Measured properties

Experiments find that Li2BeSiO4 (at 589 nm, liberite, least principal value) has a refractive index of 1.622. Experiment gives PbCO3 (Pnma, at 578.2 nm, cerussite, middle principal value) a refractive index of 2.0742. Experiments find that SrCO3 (at 589 nm, middle principal value, 298 K) has a refractive index of 1.664. Experiments find that Sc2O3 (at 589 nm, only one index listed) has a refractive index of 1.994. Experiment gives NH4H2AsO4 (I-42d, at 486 nm, tetragonal, in the basal plane) a refractive index of 1.5859. Experiment gives HgS (at 5300 nm, trigonal (32), in the basal plane, 293 K) a refractive index of 2.63. Experiment gives BeO (at 589 nm, bromellite (β, hexagonal), in the basal plane) a refractive index of 1.719. Experiment gives Ca3SiO5 (R3m, at 589 nm, hatrurite, in the basal plane) a refractive index of 1.723. Experiments find that NH4Gd(SO4)2 (at 589 nm, greatest principal value) has a refractive index of 1.629. Experiment gives NH4H2PO4 (at 632.8 nm, in the basal plane) a refractive index of 1.5246. Experiments find that CaFeSi2O6 (at 589 nm, hedenbergite, least principal value) has a refractive index of 1.737. Experiments find that Si3N4 (at 589 nm, α, least principal value) has a refractive index of 2.05. Experiment gives Pb5(AsO4)3Cl (at 405 nm, mimetite, in the basal plane) a refractive index of 2.263. Experiment gives ZnCO3 (R-3c, at 589 nm, smithsonite, least principal value) a refractive index of 1.621. Experiment gives SrF2 (Fm-3m, at 589 nm, C1) a refractive index of 1.442. Experiment gives SrCO3 (at 589 nm, strontianite, greatest principal value) a refractive index of 1.668. Experiments find that GaSe0.78S0.22 (at 1547 nm) has a refractive index of 2.703. Experiments find that Na2H2P2O7 (at 589 nm, orthorhombic, greatest principal value) has a refractive index of 1.522. Experiment gives Na2SO4 (Fddd, at 589 nm, thenardite, greatest principal value, 298 K) a refractive index of 1.484. Experiments find that LiNbO3 (at 589 nm, rhombohedral, along c) has a refractive index of 2.2116. Experiments find that NaCl (at 589 nm, 293 K) has a refractive index of 1.543. Experiments find that Ta2O5 (amorphous, film, at 590 nm, anodic film) has a refractive index of 2.2. Experiment gives BeO (at 589 nm, hexagonal) a refractive index of 1.72. Experiments find that As2O3 (P21/c, at 589 nm, claudetite, greatest principal value) has a refractive index of 2.01.